Reported measurements

H2O (P63/mmc, ice Ih, molecular self-interstitial, from dislocation loop kinetics, for H2O) was studied experimentally, and its interstitial migration energy equals 0.16 eV.